Values from experiment

- GaAs (light holes, 4 K): hole mass (measured) 0.08 m_e
- In0.5Ga0.5As (heavy holes): hole mass (measured) 0.45 m_e
- Si (spherical band approximation, heavy holes): hole mass (measured) 0.5 m_e
- GaAs: hole mass (measured) 0.62 m_e
- InP (F-43m, zincblende, heavy holes): hole mass (measured) 0.53 m_e
- SiC (P63mc, 6H, along c, 298 K): hole mass (measured) 1.9 m_e
- Sb2Te3 (R-3m, upper valence band, density-of-states): hole mass (measured) 0.3 m_e
- Ge (valence band top at k=0, heavy holes): hole mass (measured) 0.35 m_e
- GaAs (F-43m, sphalerite, density-of-states, light holes, 300 K): hole mass (measured) 0.076 m_e
- ZnTe (F-43m, zincblende, 300 K): hole mass (measured) 0.68 m_e
- In2Te3 (α): hole mass (measured) 1.2 m_e
- CuInSe2 (I-42d, chalcopyrite): hole mass (measured) 0.73 m_e
- GaAs (density-of-states, 300 K): hole mass (measured) 0.52 m_e